Researchers measured Hf (P63/mmc, hcp α, to ω, on compression, 298 K) and found that its transition pressure is 38 GPa.